Measured properties

In the laboratory, La1.8Ba0.2CuO3.9F0.11 (214 structure, transition midpoint) shows a superconducting temperature of 25 K. According to lab measurements, Ti76Nb23Au1 (cold-worked wire, quenched from 950 C before final working) has a superconducting temperature of 7.7 K. According to lab measurements, C (Fd-3m, film, diamond, heavily boron-doped, polycrystalline CVD thick film, resistive onset) has a superconducting temperature of 10 K. According to lab measurements, Ti70Nb15Si15 (amorphous) has a superconducting temperature of 4.6 K.